La (P63/mmc, dhcp, to fcc, approximate, sluggish transition, 298 K) by measurement -> transition pressure 1.9 GPa
InSb (Cmcm, InSb-IV (P4), to site-disordered orthorhombic Imma phase P5, an intermediate before Immm P3, 298 K) by measurement -> transition pressure 9 GPa